As measured, MgPt(CN)4(H2O)7 (at 589 nm) is found to have a refractive index of 1.6.
TiO2 (at 633 nm, in the basal plane, 298 K) was studied experimentally, and its refractive index equals 2.6.
As measured, CaAl2Si4O12(H2O)6 (at 589 nm, chabazite, single listed value for anisotropic crystal) is found to have a refractive index of 1.5.
As measured, MgCO3(H2O)5 (P21/c, at 589 nm, lansfordite, middle principal value) is found to have a refractive index of 1.5.
As measured, CaSiO3 (at 589 nm, parawollastonite, middle principal value) is found to have a refractive index of 1.6.
PbSO4 (orthorhombic, single value listed) was studied experimentally, and its refractive index equals 1.9.
Au (at 460 nm) was studied experimentally, and its refractive index equals 1.7.
CuPbFeOH(PO4)2(H2O)1 (at 589 nm, least principal value) was studied experimentally, and its refractive index equals 1.9.